Take the bandgap of NaK3Sn3Se8 to be 2.2 eV. The bandgap in KAgTeS3 amounts to 2.4 eV.